Measured properties

- Mn1.5Sn (P63/mmc, Ni2In type): Curie temperature (experimental) 269 K
- NiCoSb (P63/mmc, Ni2In type): Curie temperature (experimental) 830 K